It takes 1.5 eV to lift an electron across the energy gap of Cu2FeSnS4. FeP4 is a narrow-gap material with an energy gap of 0.32 eV.